Experimental results

- BaF2 (ceramic, at 3000 nm, hot-pressed): refractive index (experimental) 1.46
- SrSO4 (at 589 nm, celestite, single value): refractive index (experimental) 1.62
- Al6Si2O13 (mullite, average refractive index): refractive index (experimental) 1.64
- C (Fd-3m, at 687 nm, diamond): refractive index (experimental) 2.4076
- LiB3O5 (Pna21, at 589.3 nm, greatest principal value): refractive index (experimental) 1.6183
- Ni (at 635.8 nm): refractive index (experimental) 1.98
- CdTe (at 1000 nm, 293 K): refractive index (experimental) 2.8401
- CaFeSi2O6 (at 589 nm, hedenbergite, anisotropic crystal): refractive index (experimental) 1.71
- ZnSe (polycrystal, at 1000 nm, Intran 4): refractive index (experimental) 2.485
- LiNbO3 (at 420 nm, grown from stoichiometric melt, Li/Nb about 1.0, in the basal plane, 293 K): refractive index (experimental) 2.4089
- Ba2CaMgAl2F14 (at 589 nm, usovite, least principal value): refractive index (experimental) 1.441
- C (at 500 nm, diamond): refractive index (experimental) 2.432
- Cs2PuCl6 (at 589 nm, least principal value): refractive index (experimental) 1.699
- CaMg4(AsO3)2F4 (at 589 nm, nanlingite, in the basal plane): refractive index (experimental) 1.82
- K2SeO4 (at 656 nm, orthorhombic, middle principal value): refractive index (experimental) 1.5373
- (NH4)2SO4 (Pnma, at 589 nm, mascagnite, least principal value): refractive index (experimental) 1.521